Reported measurements

Ba2La3Ti3TaO15 (ceramic, cation-deficient hexagonal perovskite, approximate, microwave frequency) was studied experimentally, and its static permittivity equals 43.
BaSO4 (barytes, along a) was studied experimentally, and its static permittivity equals 7.65.
C (Fd-3m, film, diamond, CVD diamond) was studied experimentally, and its static permittivity equals 5.68.
Pb(Zr0.52Ti0.48)O3 (at 1 kHz) was studied experimentally, and its static permittivity equals 1300.
P (violet, monoclinic, at 0.1 MHz) was studied experimentally, and its static permittivity equals 6.4.
As measured, Al2O3 (ceramic, at 9368 MHz, 99.7% alumina, bulk density 3.88 g/cm3) is found to have a static permittivity of 9.7.
Mg1.03Nb2O6 (ceramic, at microwave frequency) was studied experimentally, and its static permittivity equals 21.
As measured, PbSO4 (298 K) is found to have a static permittivity of 16.1.
As measured, ZnSe is found to have a static permittivity of 8.
As measured, SiO2 (quartz, at 35 GHz, along c) is found to have a static permittivity of 4.633.
GaAs was studied experimentally, and its static permittivity equals 12.56.
CdS (P63mc, wurtzite) was studied experimentally, and its static permittivity equals 9.7.
CaZr0.2Ti0.8O3 (ceramic, microwave frequency) was studied experimentally, and its static permittivity equals 153.
As measured, GaAs (F-43m, zincblende, constant stress) is found to have a static permittivity of 12.5.
BaTiO3 (tetragonal perovskite (4mm), along a) was studied experimentally, and its static permittivity equals 3770.
As measured, Ba4(La0.3Sm0.7)9.33Ti18O54 (ceramic, at 4.0 GHz) is found to have a static permittivity of 83.8.
As measured, ZnGeP2 (I-42d, chalcopyrite) is found to have a static permittivity of 11.48.
(K0.5Na0.5)0.94Ba0.06Nb0.94Zr0.003Ti0.057O3 (ceramic, Mn-doped, eps33 at constant stress, poled) was studied experimentally, and its static permittivity equals 1191.
Ag3AsS3 (R3c, proustite, constant stress, along c) was studied experimentally, and its static permittivity equals 22.
As measured, TlCl (approximate, at 400 MHz) is found to have a static permittivity of 30.
As measured, ZnSe (cubic, -43m) is found to have a static permittivity of 9.1.
La2Ti2O7 was studied experimentally, and its static permittivity equals 58.
SiO2 (amorphous, fused silica, at 1 MHz, fiber, nearly pure silica) was studied experimentally, and its static permittivity equals 3.5.
As measured, Al6Si2O13 (ceramic, mullite, at 1 MHz) is found to have a static permittivity of 6.8.